Reported measurements

composition	cohesive energy (measured) [kJ/mol]
Ge (enthalpy of atomization)	376.6
Tl (enthalpy of atomisation of the solid metal)	180